Reported measurements

CdTe (at 800 nm) | measured | refractive index 2.84
ZnO (P63mc, at 656.3 nm, zincite, along c) | measured | refractive index 2